{"formula": "CaCO3 (R-3c, calcite, in the basal plane, 281 K)", "source": "experimental", "thermal conductivity [W/(m K)]": 3.31}
{"formula": "InSb (298 K)", "source": "experimental", "thermal conductivity [W/(m K)]": 13}
{"formula": "SiC (ceramic, sintered, commercial)", "source": "experimental", "thermal conductivity [W/(m K)]": 190}
{"formula": "WC (P-6m2, α-WC)", "source": "experimental", "thermal conductivity [W/(m K)]": 121}
{"formula": "BeO (ceramic, 99.5% pure, 1073 K)", "source": "experimental", "thermal conductivity [W/(m K)]": 29}
{"formula": "Al2O3 (ceramic, 1873 K)", "source": "experimental", "thermal conductivity [W/(m K)]": 7.56}
{"formula": "Si (amorphous, film, LPCVD 520 C, 97 nm thick, 300 K)", "source": "experimental", "thermal conductivity [W/(m K)]": 1.5}
{"formula": "Mg (293 K)", "source": "experimental", "thermal conductivity [W/(m K)]": 171.3}
{"formula": "BeO (ceramic, 1273 K)", "source": "experimental", "thermal conductivity [W/(m K)]": 20.4}
{"formula": "PbTe (polycrystal, n-type, doped with 0.2% PbI2, approximate, 750 K)", "source": "experimental", "thermal conductivity [W/(m K)]": 1.2}
{"formula": "BN (ceramic, perpendicular to hot-pressing direction, 1173 K)", "source": "experimental", "thermal conductivity [W/(m K)]": 26.4}
{"formula": "In (298 K)", "source": "experimental", "thermal conductivity [W/(m K)]": 81.8}
{"formula": "SiO2 (amorphous, vitreous silica, apparent, may include radiative transfer, 373 K)", "source": "experimental", "thermal conductivity [W/(m K)]": 1.7}
{"formula": "Mg (P63/mmc, hcp, 773 K)", "source": "experimental", "thermal conductivity [W/(m K)]": 133.76}
{"formula": "CaCO3 (calcite, along c, 373 K)", "source": "experimental", "thermal conductivity [W/(m K)]": 2.99}
{"formula": "GdB6 (293 K)", "source": "experimental", "thermal conductivity [W/(m K)]": 20.5}
{"formula": "Ni (film, electron-beam evaporated condensate, through thickness, from measured diffusivity)", "source": "experimental", "thermal conductivity [W/(m K)]": 82.72}
{"formula": "Ti4AlN2.9 (413 MAX phase, lattice part, electronic part subtracted via Wiedemann-Franz, 1300 K)", "source": "experimental", "thermal conductivity [W/(m K)]": 10}
{"formula": "Tl2SnTe5 (tetragonal, lattice part)", "source": "experimental", "thermal conductivity [W/(m K)]": 0.5}
{"formula": "Ti (P63/mmc, polycrystal, hcp (α), 800 K)", "source": "experimental", "thermal conductivity [W/(m K)]": 18.5}
{"formula": "Al2O3 (polycrystal, 1200 K)", "source": "experimental", "thermal conductivity [W/(m K)]": 6.55}
{"formula": "KF (Fm-3m, 300 K)", "source": "experimental", "thermal conductivity [W/(m K)]": 8.3}
{"formula": "InP (2e+16 carriers per cm³, n-type, carriers at 77 K, 150 K)", "source": "experimental", "thermal conductivity [W/(m K)]": 190}
{"formula": "Au (Fm-3m, fcc, 293 to 373 K)", "source": "experimental", "thermal conductivity [W/(m K)]": 293}
{"formula": "Tm (in the basal plane, 300 K)", "source": "experimental", "thermal conductivity [W/(m K)]": 14.1}
{"formula": "Re (mean over 0-100 C, 273 to 373 K)", "source": "experimental", "thermal conductivity [W/(m K)]": 47.6}
{"formula": "Bi2Te3 (3e+17 carriers per cm³, n-type, 77 K)", "source": "experimental", "thermal conductivity [W/(m K)]": 6}
{"formula": "SiC (ceramic, 1813 K)", "source": "experimental", "thermal conductivity [W/(m K)]": 17}
{"formula": "Hf (1900 K)", "source": "experimental", "thermal conductivity [W/(m K)]": 22.3}
{"formula": "Ni0.1Zn0.9Fe2O4 (ferrite, 100 K)", "source": "experimental", "thermal conductivity [W/(m K)]": 3.6}
{"formula": "SiO2 (amorphous, fused quartz, 80 K)", "source": "experimental", "thermal conductivity [W/(m K)]": 0.594}
{"formula": "ThO2 (1273 K)", "source": "experimental", "thermal conductivity [W/(m K)]": 2.93}